Laboratory data

formula, source, refractive index
"K8CaSi10O25 (at 589 nm, hexagonal, along c)", experimental, 1.539
"HCaZn2(AsO4)2(OH) (at 589 nm, prosperite, least principal value)", experimental, 1.746
"CaF2 (Fm-3m, at 6633.06 nm, fluorite, synthetic crystal, 297 K)", experimental, 1.3757
"Zn3(AsO4)2(H2O)8 (at 589 nm, least principal value)", experimental, 1.622
"Fe4(AsO4)3(SO4)(OH)(H2O)15 (at 589 nm, zykaite, least principal value)", experimental, 1.632
SiC (average over directions), experimental, 2.68
"ZnS (film, at 633 nm, polycrystalline film)", experimental, 2.3
"(NH4)2HPO4 (at 589 nm, middle principal value)", experimental, 1.57
"Ca(NH4)2(PO3OH)2(H2O) (at 589 nm, mundrabillaite, synthetic, greatest principal value)", experimental, 1.551
"MgF2 (visible light, approximate average value)", experimental, 1.37
"CuGaSe2 (at 10000 nm, along c)", experimental, 2.7014
"KMgSO4Cl(H2O)3 (C2/m, at 589 nm, kainite, greatest principal value)", experimental, 1.516